| formula | activation energy of diffusion [eV], experimental |
|---|---|
| Al (for Cu) | 1.3994 |
| Se (for Se, along c) | 1.2 |
| TiSi2 (film, volume diffusion, for As, 873 to 1073 K) | 1.8 |
| Ta (effective, alloy with 0.38 at.% D and 0.41 at.% N, for D, 210 to 300 K) | 0.16 |
| Ni (Fm-3m, fcc, for H) | 0.41 |
| InAs (F-43m, zincblende, for Cd) | 1.15 |
| ZrC0.97 (for Zr, 2573 to 3073 K) | 7.5 |
| Fe (bcc, for C) | 0.87 |
| U (Im-3m, γ (bcc), for Au) | 1.3183 |
| Al (for Si, 753 to 893 K) | 1.42 |
| V (Im-3m, bcc, for V) | 3.2 |
| InP (from low-concentration part of profile, for Au) | 0.48 |
| CdTe (for Au, 873 to 1273 K) | 2 |
| CaMgSi2O6 (diopside, QFM oxygen buffer, for Nd, in the basal plane) | 5.1407 |
| Fe (austenite (γ, fcc), for Ni) | 2.9271 |
| CaMgSi2O6 (diopside, for Sr, in the basal plane, 1373 to 1573 K) | 5.2904 |
| GaAs (low temperatures, below about 790 C, ZnSiO3 surface source, rapid thermal drive-in, for Zn) | 1.1 |
| Fe (Fm-3m, γ, for D, 1203 to 1393 K) | 0.465 |
| Mg (P63/mmc, hcp, first of two values listed, for Mg) | 1.4 |
| Ag (for Cu, 699 to 897 K) | 1.7 |
| NaCl (impurity diffusion in saturation limit, for Ca) | 0.96 |
| InP (for P) | 5.65 |
| Ge (for Fe, 1023 to 1173 K) | 1.08 |
| Co (99.9+% purity, for Co) | 2.9358 |
| Ag0.55Mg0.45 (β, for Ag, 873 to 973 K) | 1.7172 |
| Pb (polycrystal, for Au) | 0.4055 |
| Ti (Im-3m, β, above about 1200 C, for Ti) | 2.5932 |
| CoO (for Co) | 1.4961 |
| Fe (Im-3m, α, for W) | 3.0355 |
| ZnAl2O4 (Fd-3m, spinel, 65Zn tracer, for Zn) | 3.39 |
| Ni (fcc, for H, 120 to 155 K) | 0.35 |
| KCl (Fm-3m, NaCl type, for Cl) | 2.1 |